Measured properties

compound, source, melting point [K]
"Y5Si3 (P63/mcm, D8_8)", experimental, 2123
TiC, experimental, 3411
AgBr, experimental, 701
"Zn (freezing point, ITS-90 fixed point)", experimental, 692.68
Li4P2O7 (congruent), experimental, 1158
"Ba8Ge43 (Ia-3d, clathrate-I superstructure, incongruent, peritectic to Ge and melt)", experimental, 1083
Mo (approximate), experimental, 2894
PuC, experimental, 1950
"Mn3Si (Im-3m, cubic)", experimental, 1346
BaSi2O5, experimental, 1690
As2S3, experimental, 583
O2 (solid), experimental, 54.34
AgGaS2, experimental, 1271
Tb (β), experimental, 1630
Sn (β), experimental, 508
TaCl5, experimental, 480
CaB4O7 (incongruent), experimental, 1263
"PF3Cl2 (molecular form, not PCl4PF6)", experimental, 148.2
SeF6, experimental, 238.6
"TiO (Fm-3m, cubic)", experimental, 2010
"ZnSnP2 (I-42d, chalcopyrite)", experimental, 1200
"B2O3 (hexagonal, marked uncertain)", experimental, 723
In2Te3 (cubic), experimental, 944
Pb, experimental, 600.1
"LiZnAs (F-43m, ZB)", experimental, 1223
As2Te3, experimental, 654
"MgSiO3 (pyroxene, incongruent)", experimental, 1830
Ge (diamond cubic), experimental, 1210
Mn (I), experimental, 1517
Ne (cubic closest-packed), experimental, 24
I2, experimental, 387
W, experimental, 3644